[measured] Yb2RuH6 (Fm-3m, H6RuSr2 type): unit cell = a = 7.248 Å
[measured] LiCoSO4F (triclinic): unit cell = a = 5.172 Å, b = 5.422 Å, c = 7.184 Å
[measured] CoV2O4 (Fd-3m, spinel): unit cell = a = 8.407 Å
[measured] PtSi (orthorhombic, nanowire, identified by TEM): unit cell = a = 5.939 Å, b = 5.596 Å, c = 3.604 Å
[measured] LaAl3 (P63/mmc, powder, Ni3Sn type): unit cell = a = 6.667 Å, c = 4.616 Å
[measured] Na3Pb2(SO4)3Cl (P63/m, caracolite): unit cell = a = 9.81 Å, c = 7.14 Å
[measured] Li2CoSnS4 (monoclinic): unit cell = a = 6.343 Å, b = 6.718 Å, c = 7.94 Å
[measured] Ti2GaN (211 MAX phase): unit cell = a = 3 Å, c = 13.3 Å
[measured] NbN (P63/mmc, B8_1): unit cell = a = 2.967 Å, c = 5.538 Å
[measured] LiB3O5: unit cell = a = 8.447 Å
[measured] K2(UO2)2(Si2O5)3(H2O)4 (weeksite): unit cell = a = 14.26 Å, b = 35.88 Å, c = 14.2 Å
[measured] CdI2 (β, hexagonal): unit cell = c = 13.67 Å
[measured] Fe0.04V0.96 (bcc): unit cell = a = 3.01 Å
[measured] CaZrO3 (perovskite): unit cell = a = 5.591 Å, b = 5.762 Å, c = 8.017 Å
[measured] Sc2O3 (cubic): unit cell = a = 9.79 Å
[measured] La0.45Pr0.05Ca0.5MnO3 (polycrystal): unit cell = a = 5.415 Å, b = 7.637 Å, c = 5.431 Å